Going from CuInGeSe4 to CuAlGeSe4, the band gap rises from 1.26 eV to 2.25 eV.